Laboratory data

[experimental] Zn (P63/mmc, A3): heat of fusion = 7.1 kJ/mol
[experimental] Zn: heat of fusion = 6.9 kJ/mol
[experimental] Rb2CO3: heat of fusion = 29 kJ/mol
[experimental] O2 (I): heat of fusion = 0.44 kJ/mol
[experimental] SnCl2: heat of fusion = 13 kJ/mol
[experimental] O2 (solid): heat of fusion = 0.44 kJ/mol
[experimental] Mg3Al2Si3O12 (pyrope, metastable congruent melting): heat of fusion = 243 kJ/mol
[experimental] LaBr3: heat of fusion = 54 kJ/mol
[experimental] YI3: heat of fusion = 50 kJ/mol
[experimental] InP: heat of fusion = 75 kJ/mol
[experimental] GeO2 (cI (high-temperature form)): heat of fusion = 17 kJ/mol
[experimental] MgF2: heat of fusion = 59 kJ/mol
[experimental] Mg (P63/mmc, hcp): heat of fusion = 8.8 kJ/mol
[experimental] Al: heat of fusion = 10 kJ/mol
[experimental] NaF (Fm-3m, NaCl structure): heat of fusion = 34 kJ/mol
[experimental] Se (hexagonal): heat of fusion = 6.2 kJ/mol
[experimental] LiF: heat of fusion = 27 kJ/mol
[experimental] Ba(OH)2 (α): heat of fusion = 17 kJ/mol
[experimental] Cu0.956Ge0.044 (α(Cu) solid solution): heat of fusion = 11 kJ/mol
[experimental] NaBO2 (trigonal): heat of fusion = 36 kJ/mol
[experimental] LiH: heat of fusion = 22 kJ/mol
[experimental] Na2Si2O5: heat of fusion = 36 kJ/mol
[experimental] Tl4SnS4 (monoclinic): heat of fusion = 46 kJ/mol
[experimental] SiI4 (cubic): heat of fusion = 20 kJ/mol